CuTeCl is known to have a bandgap of around 1.4 eV.

Take the bandgap of Cu2O to be about 2.1 eV.